Measured properties

Researchers measured MgFe2(PO4)2(OH)2(H2O)8 (ushkovite) and found that its density is 2.38 g/cm³.
Researchers measured SrO2 and found that its density is 4.71 g/cm³.
When PbI2 (P-3m1, hexagonal, layered) is measured, the density is 6.2 g/cm³.
Researchers measured CdIn2Se4 (tetragonal pseudocubic) and found that its density is 5.54 g/cm³.
When NaCaB5O8(OH)2(H2O)3 (tuzlaite) is measured, the density is 2.24 g/cm³.
When LiMn2O4 (Fd-3m, spinel, theoretical (X-ray) density) is measured, the density is 4.2 g/cm³.
Researchers measured TiO2 (Pbca, brookite, calculated from X-ray cell, 298 K) and found that its density is 4.133 g/cm³.
Researchers measured PuBr3(H2O)6 (298 K) and found that its density is 3.47 g/cm³.
When SiC (ceramic, α, sintered) is measured, the density is 3.2 g/cm³.
Researchers measured ZnTe (zinc blende) and found that its density is 5.54 g/cm³.
When NbC (film, fcc) is measured, the density is 7.8 g/cm³.
Researchers measured K5Nd(MoO4)4 (R-3m, palmierite) and found that its density is 3.87 g/cm³.
When Cu3AsS4 (enargite) is measured, the density is 4.44 g/cm³.
When NbAs2 (monoclinic) is measured, the density is 7.41 g/cm³.
When ZrC (Fm-3m, NaCl type (B1)) is measured, the density is 6.661 g/cm³.
Researchers measured MnO (manganosite, cubic) and found that its density is 5.37 g/cm³.